Values from experiment

[experimental] Au (electrical conductivity, 298 K): resistivity = 2.06 μΩ cm
[experimental] TiSi2 (orthorhombic): resistivity = 17 μΩ cm
[experimental] Zr (298 K): resistivity = 40.8 μΩ cm
[experimental] Os (P63/mmc, hcp, approximate, 293 K): resistivity = 9.5 μΩ cm